Ca10(PO4)6(OH)2 was studied experimentally, and its density equals 3.2 g/cm³.
As measured, MgF2 (P42/mnm) is found to have a density of 3.2 g/cm³.
As measured, Pb3(CO3)2(OH)2 (powder, typical pigment, from specific gravity) is found to have a density of 6.7 g/cm³.
As measured, YCl3 (monoclinic, 298 K) is found to have a density of 2.6 g/cm³.
Pb3(UO2)5(PO4)4(OH)4(H2O)10 (dewindtite) was studied experimentally, and its density equals 5 g/cm³.
Cs2Mn(SO4)2(H2O)6 (P21/c, Tutton salt, 293 K) was studied experimentally, and its density equals 2.7 g/cm³.
As measured, TlPbAsS3 (richardsollyite, calculated from X-ray cell) is found to have a density of 6.4 g/cm³.
Au (initial density of shock-test samples) was studied experimentally, and its density equals 19 g/cm³.
As measured, Fe3O4 (Fd-3m, magnetite, initial density before shock) is found to have a density of 5.2 g/cm³.
As measured, AgTbSe2 (tetragonal, AgYbS2 type) is found to have a density of 7.2 g/cm³.
As measured, (NH4)2PdCl6 (cubic, 298 K) is found to have a density of 2.4 g/cm³.
As measured, Se (monoclinic) is found to have a density of 4.4 g/cm³.
Ca6Al2(SO4)3(OH)12(H2O)24 (P63, ettringite, calculated from measured cell) was studied experimentally, and its density equals 1.8 g/cm³.
As measured, W (293 K) is found to have a density of 19 g/cm³.
As measured, Sn (cubic, 293 K) is found to have a density of 5.8 g/cm³.
As measured, Cu0.973Sn0.027 (293 K) is found to have a density of 8.8 g/cm³.
SiO2 (quartz, printed as specific gravity) was studied experimentally, and its density equals 2.6 g/cm³.
As measured, Nd (Im-3m, β (bcc), high-temperature phase, stable above 868 C) is found to have a density of 6.8 g/cm³.
As measured, AgCl (cerargyrite) is found to have a density of 5.6 g/cm³.
As measured, Fe0.532Ni0.468 is found to have a density of 8.2 g/cm³.
FeSi (P213, cubic) was studied experimentally, and its density equals 6.2 g/cm³.
Zn3Pb3TeV2O14 (polycrystal, trigonal) was studied experimentally, and its density equals 6.4 g/cm³.
As measured, NbTaVW (polycrystal, as-cast) is found to have a density of 13 g/cm³.
TiC (Fm-3m, NaCl type) was studied experimentally, and its density equals 4.9 g/cm³.
Gd1.5Lu1.5Al5O12 (Ia-3d, garnet, theoretical density from lattice constant) was studied experimentally, and its density equals 6.4 g/cm³.
Mg2Si (300 K) was studied experimentally, and its density equals 2 g/cm³.
Ca3Fe2(SiO4)3 (andradite garnet, demantoid, specific gravity) was studied experimentally, and its density equals 3.8 g/cm³.
Ti3AlCN was studied experimentally, and its density equals 4.5 g/cm³.
As measured, Eu3Fe5O12 (Ia-3d, garnet, theoretical density from lattice constant) is found to have a density of 6.3 g/cm³.
Te (P3121, selenium type, from unit cell) was studied experimentally, and its density equals 6.2 g/cm³.
HgO (293 to 298 K) was studied experimentally, and its density equals 11 g/cm³.
NaI (Fm-3m, rock-salt, Tl-doped) was studied experimentally, and its density equals 3.7 g/cm³.